| compound | transverse speed of sound [m/s], experimental |
|---|---|
| Pb (Fm-3m, polycrystal, fcc) | 871 |
| O2 (polycrystal, α, 22 K) | 716 |
| Pt (polarised in (100) plane, along [100]) | 1891 |
| Al (approximate representative value) | 3100 |